Laboratory data

composition, source, unit cell
"Cs3Cr2I9 (R-3c, powder, form II)", experimental, "a = 14.07 Å, c = 20.82 Å"
"Ac (α, fcc)", experimental, a = 5.311 Å
Bi (rhombohedral), experimental, a = 4.546 Å
K2PO3F (α-K2SO4 type), experimental, "a = 7.543 Å, b = 10.16 Å, c = 5.953 Å"
Y2C3 (body-centred cubic), experimental, a = 8.227 Å
NaCa2Al2(PO4)2F4(OH)(H2O)2 (morinite), experimental, "a = 9.456 Å, b = 10.69 Å, c = 5.445 Å"
"Ba3MgTa2O9 (P-3m1, trigonal)", experimental, "a = 5.782 Å, c = 7.067 Å"
Fe(OH)2 (hexagonal), experimental, "a = 3.262 Å, c = 4.596 Å"
"MgZn2 (hexagonal, precipitate in Mg-Zn alloy)", experimental, a = 5.2 Å
WC (hP2), experimental, a = 2.91 Å
SiO2 (quartz), experimental, "a = 4.91 Å, c = 5.41 Å"
"DyRu2Ge2 (I4/mmm, CeAl2Ga2 type)", experimental, "a = 4.219 Å, c = 9.856 Å"
"Th3P4 (I-43d, Th3P4 type)", experimental, a = 8.6 Å
Al6Mn (orthorhombic), experimental, "a = 6.49 Å, b = 7.55 Å, c = 8.87 Å"
CdSe, experimental, "a = 4.299 Å, c = 7.01 Å"
"NH3 (P213, cubic)", experimental, a = 5.19 Å